Experimental results

YHg3 (P63/mmc, Ni3Sn type) was studied experimentally, and its unit cell equals a = 6.53 Å, c = 4.86 Å.

As measured, Pu2Ni17 (P63/mmc, Th2Ni17 type) is found to have a unit cell of a = 8.3 Å, c = 8 Å.

As measured, Ho2O3 (hexagonal) is found to have a unit cell of a = 3.8 Å, c = 6.08 Å.

As measured, HgBi2S4 (grumiplucite) is found to have a unit cell of a = 14.16 Å.

TiH1.54 (δ, fcc, cathodically formed hydride layer) was studied experimentally, and its unit cell equals a = 4.41 Å.

As measured, LuBa2Cu3O7 (orthorhombic 123) is found to have a unit cell of b = 3.89 Å.

As measured, LiScS2 (R-3m, α-NaFeO2 type) is found to have a unit cell of a = 3.69 Å, c = 18.32 Å.

Tb (P63/mmc, hcp, along a) was studied experimentally, and its unit cell equals a = 3.61 Å.

TiAl3 (I4/mmm, D0_22 type, larger face-centred cell) was studied experimentally, and its unit cell equals a = 5.44 Å.

Ba2ScSbO6 (tetragonal) was studied experimentally, and its unit cell equals a = 8.17 Å, c = 8.2 Å.

NO2PtF6 (powder, cubic) was studied experimentally, and its unit cell equals a = 10.34 Å.

As measured, NiTe (hP4) is found to have a unit cell of a = 3.98 Å.